Experimental results

As measured, Ag (approximate, 293 K) is found to have a density of 10500 kg/m³.